Reported measurements

Experiment gives CdS0.015Se0.985 (A1, lower of two modes, along c) a zone-centre LO phonon of 210 cm⁻¹.
Experiments find that CdS0.77Se0.23 (A1, lower of two modes, along c) has a zone-centre LO phonon of 198 cm⁻¹.
Experiment gives SiC a zone-centre LO phonon of 968.9 cm⁻¹.
Experiments find that InP (cubic, 298 K) has a zone-centre LO phonon of 344.5 cm⁻¹.
Experiment gives Si (Fd-3m, diamond) a zone-centre LO phonon of 520.2 cm⁻¹.
Experiments find that ZnS0.330Se0.670 (upper of two LO modes) has a zone-centre LO phonon of 324 cm⁻¹.
Experiment gives PbS a zone-centre LO phonon of 223 cm⁻¹.
Experiments find that SrCl2 (Fm-3m, fluorite, 300 K) has a zone-centre LO phonon of 223 cm⁻¹.